When SiC (F-43m, film, 3C, donor, substitutional, approximate value, for N) is measured, the defect level below the conduction band is 54 meV.
Researchers measured ZnO (donor, Zn site, for Ga) and found that its defect level below the conduction band is 55 meV.
Researchers measured GaAs (donor, on Ga site, for Si) and found that its defect level below the conduction band is 5.8 meV.
Researchers measured Ge (donor ground state, for Sb) and found that its defect level below the conduction band is 9.6 meV.
When Si (double donor, second level, annealed 0.75 h, 1e14 cm-3 thermal donors, for oxygen thermal donor) is measured, the defect level below the conduction band is 130 meV.
Researchers measured SiC (P63mc, 6H, donor, cubic site, for N) and found that its defect level below the conduction band is 125 meV.
Researchers measured Si (donor, optical ionisation energy, for Mg) and found that its defect level below the conduction band is 107.5 meV.
Researchers measured SiC (4H, donor, approximate, for N) and found that its defect level below the conduction band is 70 meV.
When GaP (donor, P site, for Te) is measured, the defect level below the conduction band is 92.6 meV.
Researchers measured ZnO (donor, dilute limit, for Al) and found that its defect level below the conduction band is 53 meV.
Researchers measured Ge (double donor, neutral state D0 (0/+), substitutional, for Te) and found that its defect level below the conduction band is 93 meV.
Researchers measured SiC (P63mc, 6H, donor, one of two deeper levels, for N) and found that its defect level below the conduction band is 142 meV.
Researchers measured SiC (P63mc, 6H, donor, one of three levels, for P) and found that its defect level below the conduction band is 73.5 meV.
Researchers measured Si (donor, 1s(A1) ground state, for Sb) and found that its defect level below the conduction band is 42.7 meV.
When SiC (6H, donor, cubic sites, two not resolved, for N) is measured, the defect level below the conduction band is 125 meV.
When Ge (double donor, singly ionised state D+ (+/++), substitutional, for Se) is measured, the defect level below the conduction band is 512 meV.
When SiC (P63mc, 4H, donor, deeper site, for N) is measured, the defect level below the conduction band is 100 meV.
When ZnO (wurtzite, shallow donor, bond-centred H, from 1s-2p transition, for H) is measured, the defect level below the conduction band is 53 meV.
When ZnO (shallow donor, isolated hydrogen or hydrogen-native defect complex, for H) is measured, the defect level below the conduction band is 37 meV.
Researchers measured Si (double donor, second ionization level (singly ionized), substitutional, for S) and found that its defect level below the conduction band is 587 meV.
Researchers measured Si (-/0 transition, for divacancy) and found that its defect level below the conduction band is 410 meV.
When ZnO (P63mc, wurtzite, shallow donor, bond-centred interstitial, for H, 4.2 K) is measured, the defect level below the conduction band is 53 meV.
Researchers measured AlN (donor ionization energy, for Si) and found that its defect level below the conduction band is 250 meV.
When Si (donor, valley-orbit split 1s(T2) state, not ground state, for Sb) is measured, the defect level below the conduction band is 32.9 meV.